compound	transition pressure (measured) [GPa]
Si (simple hexagonal, to hexagonal close-packed, approximate)	43
As (to simple cubic, 300 K)	25
CdSe (P63mc, wurtzite, to NaCl structure, on pressure increase, 298 K)	2.7
NH4ClO4 (orthorhombic, to unidentified high-pressure phase, from compression cusp)	3.1
Pr (volume-collapse transition to low-symmetry high-pressure structure)	21
GaSb (F-43m, zincblende, to site-disordered Imma structure (earlier assigned as beta-tin), approximate)	7
CuI (423 K)	1.1964
Ge2Sb2Te5 (metastable distorted rocksalt, to amorphous, completion (crystalline peaks vanish), approximate)	22
Li (to oC40, 300 K)	67
NH4F (I, to NH4F II, 323 K)	0.3664
SnI4 (I, to metallic phase II)	7.2
GaP (to metallic phase, static loading)	23